Measured properties

- Mg2SiO4 (forsterite, adiabatic, 298 K): elastic constant C13 (lab-measured) 69 GPa
- C (P63/mmc, graphite): elastic constant C13 (lab-measured) 15 GPa
- Mn2SiO4 (600 K): elastic constant C13 (lab-measured) 90.9 GPa
- Mg (hcp): elastic constant C13 (lab-measured) 21.4 GPa
- Zn (hexagonal, adiabatic, 400 K): elastic constant C13 (lab-measured) 51.5 GPa
- C (graphite): elastic constant C13 (lab-measured) 0 GPa
- PbMoO4 (wulfenite, 298 K): elastic constant C13 (lab-measured) 51 GPa